composition, source, bulk modulus [GPa]
YH3, measured, 78
"DyMnO3 (orthorhombic, Birch-Murnaghan fit to compression data, 298 K)", measured, 192
"PbSe (cubic, from single-crystal elastic constants)", measured, 48
"KCl0.613Br0.387 (cubic, derived from single-crystal elastic constants, 298 K)", measured, 17